Experimental results

Task: give the experimental result for Na (low-temperature limit; bcc possibly partly transformed to hcp, calorimetric).
Answer: Debye temperature 158 K

Q: What Debye temperature has been measured for Pb (bulk value)?
A: 90 K.

Task: give the experimental result for Ge.
Answer: Debye temperature 376 K

Task: give the experimental result for Rh2Ga9 (Pc, Rh2Ga9 type).
Answer: Debye temperature 324 K

Task: give the experimental result for TiO2 (P42/mnm, rutile, calorimetric, 298 K).
Answer: Debye temperature 740 K

Task: give the experimental result for NaCl (from sound velocities, elastic).
Answer: Debye temperature 320 K

Q: What Debye temperature has been measured for Lu (limit T to 0 K, calorimetric)?
A: 183 K.

Task: give the experimental result for PbMo6S8 (powder, low-temperature limit, ball-milled non-superconducting powder, calorimetric).
Answer: Debye temperature 235 K